Values from experiment

## Ni2MnSn (Fm-3m, L2_1, per formula unit, one Mn, for Mn)
Lab-measured results
effective paramagnetic moment: 5.1 μB

## Nb50Ni45Fe5 (amorphous, at 10.4 kOe, not corrected for magnetic clusters, for Fe)
Lab-measured results
effective paramagnetic moment: 1.7 μB

## PrAg2In (Fm-3m, L2_1 (Heusler), for Pr)
Lab-measured results
effective paramagnetic moment: 3.6 μB

## HoCo2Ge2 (for Ho)
Lab-measured results
effective paramagnetic moment: 10 μB